Values from experiment

formula & method & refractive index \\
\hline
CsI (carbonate-doped) & experiment & 1.84 \\
Na4SnBe2Si6O16(OH)4 (at 589 nm, sorensenite, Nakalaq sample, greatest principal value) & experiment & 1.586 \\